compound & method & second-harmonic coefficient [pm/V] \\
\hline
InP (at 1058 nm, d14) & experiment & 136 \\
BaMgF4 (at 1064 nm, d15) & experiment & 0.023 \\
BiB3O6 (d11) & experiment & 2.53 \\
RbTiOPO4 (at 1064 nm, KTP type, d33) & experiment & 17.1 \\
CsB3O5 (d14) & experiment & 1.5 \\
LiNbO3 (at 1064 nm, trigonal, d33, congruent) & experiment & 25.2 \\
YCa4O(BO3)3 (d31) & experiment & 0.41 \\
Zn5AgInS7 (at 1064 nm, hexagonal, d33, magnitude, sign undetermined) & experiment & 20.95 \\